Ga (standard enthalpy of atomization at 298 K, 298 K) | measured | cohesive energy 66 kcal/mol
Na2S (298 K) | measured | cohesive energy 208 kcal/mol